Experimental results

compound	refractive index (experimental)
CaO (Fm-3m, at 530 nm, lime, rock-salt)	1.846
CoAl2O4 (Fd-3m, spinel)	1.815